Measured properties

formula & method & Young's modulus [GPa] \\
\hline
SiC (F-43m, polycrystal, β, CVD, theoretically dense) & experiment & 466 \\
Al2O3 (ceramic, 99.9% pure) & experiment & 385 \\
Mg3Si2O5(OH)4 (chrysotile, asbestos fibre, typical value, along fibre axis) & experiment & 160 \\
UO2 (polycrystal, fluorite, 298 K) & experiment & 205 \\
HfO2 (film, ALD film about 160 nm thick on glass) & experiment & 111 \\
Cu & experiment & 112 \\
Y3Al5O12 (garnet, cubic) & experiment & 280 \\
SiC (polycrystal, α) & experiment & 430 \\